Reported measurements

[experimental] AmI3 (R-3, BiI3 type): density = 6.35 g/cm³
[experimental] Ge0.1Na0.9Sb0.9Te1.9 (cubic, X-ray density, metastable, quenched): density = 5.3 g/cm³
[experimental] LiEu4(BN2)3 (cubic): density = 5.93 g/cm³
[experimental] BeAlSiO4(OH) (euclase, specific gravity): density = 3.1 g/cm³
[experimental] SiO2 (quartz): density = 2.67 g/cm³
[experimental] KAlSi3O8 (microcline, printed as specific gravity): density = 2.6 g/cm³
[experimental] PuO2 (theoretical (full) density): density = 11.46 g/cm³
[experimental] CdGa2Se4 (I-4, thiogallate type (defect chalcopyrite)): density = 5.34 g/cm³
[experimental] TiN: density = 5.29 g/cm³
[experimental] SbOCl (P21/c): density = 4.31 g/cm³
[experimental] RhBi4 (α): density = 11.24 g/cm³
[experimental] Cd (293 K): density = 8.64 g/cm³
[experimental] Ni(NO3)2(H2O)6: density = 2.1 g/cm³
[experimental] PbTe (Fm-3m, rock salt): density = 8.164 g/cm³
[experimental] Sb (rhombohedral, 298 K): density = 6.688 g/cm³
[experimental] Ca (fcc): density = 1.6 g/cm³